- Sr3Rh4Sn13: superconducting temperature (experimental) 4.7 K
- HgBa2Ca4Cu5O12 (Hg-1245, onset, as-prepared, overdoped, unspecified excess oxygen): superconducting temperature (experimental) 100 K